Experimental results

formula, source, heat capacity [J/(mol K)]
CaO, measured, 42.24
Ge (298 K), measured, 23.778
As (298 K), measured, 24.98
"Si (diamond cubic, 298 K)", measured, 19